Measured properties

Researchers measured BaSO4 (Pnma, baryte, natural, about 3% Sr) and found that its density is 4.466 g/cm³.
When SiB6 (orthorhombic) is measured, the density is 2.47 g/cm³.